According to lab measurements, ZrO2 has a melting point of 3040 K.

According to lab measurements, FeBr2 has a melting point of 962 K.

According to lab measurements, Hg (rhombohedral, A10) has a melting point of 234 K.

According to lab measurements, As4O6 (monoclinic) has a melting point of 582 K.

In the laboratory, RbBr (Fm-3m, NaCl structure) shows a melting point of 950 K.

In the laboratory, O2 (I) shows a melting point of 54 K.

According to lab measurements, Ca2Fe2O5 has a melting point of 1750 K.

In the laboratory, KCN shows a melting point of 907 K.